Experimental results

composition	formation enthalpy (measured) [kJ/mol]
ZnFe2O4 (298 K)	-1171.6
AlB2 (298 K)	-66.94
PbS (Fm-3m, galena, 298.15 K)	-97.74
LiAlH4 (monoclinic, 298.15 K)	-117
Pt(OH)2 (298 K)	-352
LiAlSi2O6 (spodumene, 298.15 K)	-3053.5
PbTe (Fm-3m, altaite, 298.15 K)	-68.6
AgCN (298 K)	145
SiO2 (298 K)	-910
TiB (298 K)	-160
ZrO2 (298 K)	-1097.5
EuSe	-392.5
FeS (hexagonal, 298 K)	-100.4
Tl5Te3 (298 K)	-216.7
Fe2Ti (hexagonal, 298 K)	-87.4
BiOCl (P4/nmm, 298 K)	-366.9